formula & method & Debye temperature [K] \\
\hline
Sm2O3 & experiment & 426 \\
Al (low-temperature, calorimetric) & experiment & 426 \\